Laboratory data

According to lab measurements, NH4Eu(SeO4)2 (at 589 nm, greatest principal value) has a refractive index of 1.705.
In the laboratory, K2Fe(SO4)2(H2O)4 (at 589 nm, middle principal value) shows a refractive index of 1.501.
According to lab measurements, Be2BO3(OH) (at 589 nm, hambergite, least principal value) has a refractive index of 1.553.
According to lab measurements, YAlO3 (perovskite, emission peak 347 nm) has a refractive index of 1.94.